Experimental results

formula, source, unit cell
Cd4SiS6 (monoclinic), measured, b = 7.089 Å
Hg2Cl2 (calomel), measured, "a = 4.48 Å, c = 10.906 Å"
NaSbSe2 (fcc), measured, a = 5.96 Å
"LiAsO3 (R-3, trigonal)", measured, "a = 4.808 Å, c = 14.21 Å"
"NaAlSiO4 (high-temperature nepheline, hexagonal)", measured, "a = 10 Å, c = 8.3 Å"
Ag3Sn (close-packed hexagonal), measured, a = 2.98 Å
"Sr10(PO4)6Cl2 (P63/m, apatite)", measured, a = 9.859 Å
"Na2B4O7(H2O)10 (borax, monoclinic)", measured, "a = 11.858 Å, b = 10.674 Å, c = 12.197 Å"
"Mn5Ga7 (powder, orthorhombic decagonal approximant)", measured, "a = 45.47 Å, b = 12.56 Å, c = 14.82 Å"
Ca4(Si2O7)F1.5(OH)0.5 (cuspidine), measured, "a = 7.51 Å, b = 10.52 Å, c = 10.91 Å"
"PrNH4P4O12 (monoclinic, PrNH4P4O12 type)", measured, "a = 7.916 Å, b = 12.647 Å, c = 10.672 Å"
SrHo2S4 (CaFe2O4 type), measured, "a = 11.89 Å, b = 14.27 Å, c = 3.98 Å"
"K3Al5(PO3OH)6(PO4)2(H2O)12 (R-3c, francoanellite)", measured, "a = 8.69 Å, c = 82.271 Å"
"K4Na4Al8Si8O32(H2O)10 (powder, amicite)", measured, a = 10.232 Å
"UGaPt (P-62m, Fe2P type)", measured, c = 4.068 Å
"Se (P3121, hexagonal A8)", measured, "a = 4.346 Å, c = 4.954 Å"
"CsCl0.6Br0.4 (Pm-3m, CsCl type, 298 K)", measured, a = 4.19 Å
"Al8V5 (I-43m, gamma-brass, Cu5Zn8 type)", measured, a = 9.234 Å
RuBr3, measured, "a = 11.26 Å, b = 5.87 Å, c = 6.5 Å"
"Pd0.1Rh0.9Te2 (Pa-3, polycrystal, pyrite)", measured, a = 6.463 Å
PdO (tetragonal), measured, "a = 3.035 Å, c = 5.325 Å"
"Na0.46WO3 (Pm-3m, cubic perovskite)", measured, a = 3.825 Å
Ru11B8 (Ru11B8 type (oP38)), measured, "a = 11.61 Å, b = 11.34 Å, c = 2.836 Å"
"ZrRu2 (P63/mmc, MgZn2 type (C14))", measured, "a = 5.141 Å, c = 8.509 Å"
CdNd6Si2S14 (hexagonal), measured, c = 5.685 Å
"Ca2B5O8(OH)2Cl (parahilgardite (calciumhilgardite-3Tc), triclinic)", measured, c = 17.5 Å
Na2Ti6O13, measured, "a = 15.13 Å, b = 3.75 Å, c = 9.16 Å"
Cu2GeSe3 (tetragonal), measured, "a = 5.58 Å, c = 10.96 Å"
CdSe (cubic), measured, a = 6.052 Å
"NaTbS2 (R-3m, α-NaFeO2 type)", measured, "a = 3.989 Å, c = 19.87 Å"
Pb9Sb10S23ClO0.5 (pillaite), measured, b = 4.15 Å
La0.33NbO3 (tetragonal perovskite), measured, "a = 3.91 Å, c = 7.9 Å"